Values from experiment

By experiment, one obtains for Pd (fcc) a Debye temperature of 274 K.
Measurements on Pb (from T^3 law near 0 K, calorimetric) yield a Debye temperature of 105 K.
Measurements on NbSi2 (calorimetric) yield a Debye temperature of 608 K.
By experiment, one obtains for Sm a Debye temperature of 166 K.
Measurements on Ca (calorimetric) yield a Debye temperature of 234 K.
Measurements on Fe (bcc) yield a Debye temperature of 400 K.
By experiment, one obtains for Nb (from C/T versus T^2 slope near Tc, 5 kOe field, calorimetric) a Debye temperature of 252 K.
Measurements on Rh (chosen to fit specific heat at 100-300 K, calorimetric, 100 to 300 K) yield a Debye temperature of 370 K.
Measurements on Na (calorimetric, 50 to 240 K) yield a Debye temperature of 172 K.
By experiment, one obtains for NaCl (from heat capacity at T via T^3 law, calorimetric, 10 K) a Debye temperature of 308 K.
By experiment, one obtains for MgO (from measurements near half the Debye temperature) a Debye temperature of 800 K.
Measurements on Co (P63/mmc, hcp, from specific heat between θ/2 and θ, calorimetric) yield a Debye temperature of 380 K.
Measurements on LiCl (Fm-3m, NaCl structure, from elastic constants, elastic) yield a Debye temperature of 390 K.
Measurements on InSb yield a Debye temperature of 160 K.
By experiment, one obtains for Ge (from measurements near half the Debye temperature) a Debye temperature of 360 K.
By experiment, one obtains for KI (Fm-3m, NaCl structure, low-temperature limit, calorimetric, 0 K) a Debye temperature of 132 K.
Measurements on W (from specific heat near T = half the Debye temperature, calorimetric) yield a Debye temperature of 315 K.
Measurements on Ba8Cu6Ge40 (calorimetric) yield a Debye temperature of 306 K.
Measurements on Ge (from heat capacity near half the Debye temperature, calorimetric) yield a Debye temperature of 370 K.
Measurements on AgCl (Fm-3m, NaCl type, elastic) yield a Debye temperature of 146 K.
Measurements on Cr (from low-temperature heat capacity, calorimetric) yield a Debye temperature of 630 K.
By experiment, one obtains for LiBaF3 (from Hill average velocities, elastic, 293 K) a Debye temperature of 418 K.
By experiment, one obtains for Mn (low-temperature limit, calorimetric) a Debye temperature of 450 K.
By experiment, one obtains for Ag (from Debye function at the stated temperature, calorimetric, 205.3 K) a Debye temperature of 226 K.